compound & method & saturation moment per atom [μB] \\
\hline
MnP & experiment & 0.6 \\